Measured properties

[measured] SrSO4 (celestine, 293 K): elastic constant C66 = 27 GPa
[measured] LiTaO3 (constant electric field, 298 K): elastic constant C66 = 93 GPa
[measured] GaPO4 (constant electric field, 298 K): elastic constant C66 = 22 GPa
[measured] S (orthorhombic, 298 K): elastic constant C66 = 4.4 GPa